Ga (triple point) by measurement -> melting point 29.774 °C
Ni2V2O7 by measurement -> melting point 900 °C
Ca by measurement -> melting point 839 °C
SnCl4(SCl4)2 by measurement -> melting point 37 °C
V3B2 by measurement -> melting point 2060 °C
Pa (β, fcc) by measurement -> melting point 1562 °C
K3ErI6 by measurement -> melting point 586 °C
Pt0.68Rh0.32 by measurement -> melting point 1900 °C
Lu (hexagonal) by measurement -> melting point 1660 °C
K2CrO4 by measurement -> melting point 984 °C
CSe2 by measurement -> melting point -43.7 °C
Cu (99.95% Cu) by measurement -> melting point 1083 °C
AlI3 by measurement -> melting point 184 °C
ZrC by measurement -> melting point 3520 °C
Co(ReO4)2 by measurement -> melting point 816 °C
Cu2MnGeSe4 (incongruent) by measurement -> melting point 812 °C